When CdSe (at 10600 nm, along c, 293 K) is measured, the refractive index is 2.4.

When MgAl2(SO4)4(H2O)22 (at 589 nm, pickeringite, least principal value) is measured, the refractive index is 1.5.

When Cs2Cu(SO4)2(H2O)6 (at 671 nm, greatest principal value) is measured, the refractive index is 1.5.

When FeWO4 (at 589 nm, greatest principal value) is measured, the refractive index is 2.4.

When NaBSi3O8 (at 589 nm, reedmergnerite, middle principal value) is measured, the refractive index is 1.6.

Researchers measured RbAuBr4 (at 589 nm, greatest principal value) and found that its refractive index is 2.2.

Researchers measured Na(NH4)(PO3OH)(H2O)4 (P-1, at 589 nm, stercorite, middle principal value) and found that its refractive index is 1.4.

When Na2Si2O5 (at 589 nm, monoclinic, least principal value) is measured, the refractive index is 1.5.

Researchers measured SnO2 (at 525 nm, approximate, for 500-550 nm) and found that its refractive index is 2.

When Si (below the gap) is measured, the refractive index is 3.4.

When Ca6Fe2(SO4)2.4(B(OH)4)1.2(OH)12(H2O)25 (P31c, at 589 nm, sturmanite, along c) is measured, the refractive index is 1.5.

When SrAl3(PO4)2(OH)5(H2O) (at 589 nm, goyazite, in the basal plane) is measured, the refractive index is 1.6.

Researchers measured Al2O3 (at 694.3 nm, corundum (ruby), ruby, 0.05 wt% chromium oxide doping, along c, 298 K) and found that its refractive index is 1.8.

When NaBr (Fm-3m, n infinity, electronic limit, no wavelength) is measured, the refractive index is 1.6.

When Na12Mg7(SO4)13(H2O)15 (at 589 nm, loeweite, in the basal plane) is measured, the refractive index is 1.5.

Researchers measured Pd (film, at 650 nm) and found that its refractive index is 1.8.

When Ba (at 578 nm, in vacuum) is measured, the refractive index is 0.88.

Researchers measured Fe0.95Mn0.05SiO3 (at 589 nm, clinoferrosilite, middle principal value) and found that its refractive index is 1.8.

Researchers measured KFe3(SO4)2(OH)6 (R-3m, at 589 nm, jarosite, in the basal plane) and found that its refractive index is 1.8.

When K8H6(SO4)7 (at 589 nm, misenite, middle principal value) is measured, the refractive index is 1.5.

When Na2Mg3Al2Si8O22(OH)2 (C2/m, at 589 nm, glaucophane II, middle principal value) is measured, the refractive index is 1.6.

Researchers measured K2H2P2O6(H2O)2 (at 589 nm, monoclinic, middle principal value) and found that its refractive index is 1.5.

Researchers measured LiNbO3 (at 420 nm, grown from stoichiometric melt, Li/Nb about 1.0, along c, 293 K) and found that its refractive index is 2.3.

Researchers measured Ag2SO4 (Fddd, at 589 nm, orthorhombic, middle principal value) and found that its refractive index is 1.8.